According to lab measurements, AlN (ceramic, sintered ceramic) has a thermal conductivity of 100 W/(m K).